## BaTiO3 (ceramic, tetragonal perovskite, poled ceramic)
Measured results
piezoelectric coefficient d31: -78 pC/N